[lab-measured] NbN (ε, hexagonal): formation enthalpy = -234 kJ/mol
[lab-measured] NiO (bunsenite, 298 K): formation enthalpy = -239.7 kJ/mol
[lab-measured] FeS2 (Pnnm, marcasite): formation enthalpy = -167 kJ/mol
[lab-measured] SbCl3 (298 K): formation enthalpy = -381.75 kJ/mol
[lab-measured] MoCl3 (α, 298.15 K): formation enthalpy = -403.3 kJ/mol
[lab-measured] Tl6SBr4 (298 K): formation enthalpy = -791.3 kJ/mol
[lab-measured] PdF2 (cubic (fluorite-type)): formation enthalpy = -495 kJ/mol
[lab-measured] Ag8Tl2Te5 (298 K): formation enthalpy = -234.4 kJ/mol
[lab-measured] Ti4O7 (298.15 K): formation enthalpy = -3404.5 kJ/mol
[lab-measured] ZnS (F-43m, sphalerite, 298 K): formation enthalpy = -202.9 kJ/mol
[lab-measured] PrH2: formation enthalpy = -208 kJ/mol
[lab-measured] BeF2 (tetragonal): formation enthalpy = -1035 kJ/mol